[measured] SiO2 (amorphous, for P): diffusion prefactor D0 = 0.186 cm²/s